formula & method & unit cell \\
\hline
NH4ClO4 (orthorhombic, H0_2) & experiment & a = 9.231 Å, b = 5.813 Å, c = 7.453 Å \\
ThS2 (orthorhombic) & experiment & b = 7.264 Å, c = 8.617 Å \\
MnAl6Si4O17(OH)2 (davreuxite) & experiment & a = 9.518 Å, b = 5.753 Å, c = 12.04 Å \\
Ca2B5O9Cl(H2O) (hilgardite-4M) & experiment & a = 11.47 Å, b = 11.321 Å, c = 6.321 Å \\